## BaTi0.87Sn0.13O3 (from permittivity maximum)
Experimental results
ferroelectric Curie temperature: 8 °C

## PbZn0.3067Nb0.6133Ti0.08O3 (perovskite)
Experimental results
ferroelectric Curie temperature: 160 °C

## Sr2Bi4Ti5O18 (Aurivillius)
Experimental results
ferroelectric Curie temperature: 267 °C

## Bi0.74Pb0.26Fe0.6Zn0.07Ti0.33O3 (ceramic, perovskite, fine-grained)
Experimental results
ferroelectric Curie temperature: 590 °C

## LiTaO3 (approximate)
Experimental results
ferroelectric Curie temperature: 610 °C

## KNbO3 (perovskite, cubic-to-tetragonal transition)
Experimental results
ferroelectric Curie temperature: 435 °C

## BaTiO3 (perovskite, approximate, cubic to ferroelectric transition)
Experimental results
ferroelectric Curie temperature: 134 °C

## Pb0.88La0.12(Zr0.4Ti0.6)0.97O3 (ceramic, temperature of maximum permittivity)
Experimental results
ferroelectric Curie temperature: 145 °C